Values from experiment

formula & method & elastic constant C44 [GPa] \\
\hline
Nb0.484Mo0.516 (Im-3m, bcc, 300 K) & experiment & 62.6 \\
La3Ga5SiO14 (P321, langasite) & experiment & 53.5 \\